Reported measurements

## Ti9Fe2Ru18B8 (fit above 350 K)
Lab-measured results
Curie-Weiss temperature: 290 K

## UPd2(Al0.9Ga0.1)3 (high-temperature Curie-Weiss fit, in the basal plane)
Lab-measured results
Curie-Weiss temperature: -40 K

## CrNb4S8 (P63/mmc, fit at low temperatures)
Lab-measured results
Curie-Weiss temperature: -4 K

## CoCl2
Lab-measured results
Curie-Weiss temperature: 20 K

## NdAlO3 (Curie-Weiss fit, 80 to 300 K)
Lab-measured results
Curie-Weiss temperature: -45 K

## Cs4O6 (powder, Curie-Weiss fit above 200 K at 5 T; sample contains about 7% CsO2, 200 to 300 K)
Lab-measured results
Curie-Weiss temperature: -4.5 K

## Mg0.7Fe0.3Al2O4 (Fd-3m, spinel)
Lab-measured results
Curie-Weiss temperature: -50 K

## UAuCu4 (F-43m, polycrystal, AuBe5 type, fit above 150 K)
Lab-measured results
Curie-Weiss temperature: -161 K

## ErRhSn (Fe2P type)
Lab-measured results
Curie-Weiss temperature: -4 K

## Sr3MgIrO6 (R-3c, polycrystal, K4CdCl6 type)
Lab-measured results
Curie-Weiss temperature: -6 K

## NdB4 (P4/mbm, UB4 type)
Lab-measured results
Curie-Weiss temperature: -12 K

## TbNi2B2C (directional average)
Lab-measured results
Curie-Weiss temperature: -0.53 K

## CoF2
Lab-measured results
Curie-Weiss temperature: -53 K

## CoF2 (P42/mnm, rutile)
Lab-measured results
Curie-Weiss temperature: -52.7 K

## Sm2O3
Lab-measured results
Curie-Weiss temperature: -150 K

## Er2(SO4)3(H2O)8
Lab-measured results
Curie-Weiss temperature: -6 K

## PrNi2P2
Lab-measured results
Curie-Weiss temperature: 12 K

## UCo2Ge2 (HT modification)
Lab-measured results
Curie-Weiss temperature: -51 K

## CrF3 (R-3c, VF3 type)
Lab-measured results
Curie-Weiss temperature: -124 K

## La5Re3NiO16 (pillared perovskite)
Lab-measured results
Curie-Weiss temperature: -217 K

## EuRh3B2
Lab-measured results
Curie-Weiss temperature: -40 K

## Tb0.6Dy0.4Al2
Lab-measured results
Curie-Weiss temperature: 88 K

## CoSO4(NH4)2SO4(H2O)6 (Curie-Weiss fit to paramagnetic susceptibility)
Lab-measured results
Curie-Weiss temperature: -22 K

## NiS (P63/mmc, powder, β, NiAs type, approximate, fit 300-750 K)
Lab-measured results
Curie-Weiss temperature: -3000 K